UNi2Ge2
Gap: 0 eV

LaNi2
Gap: 0 eV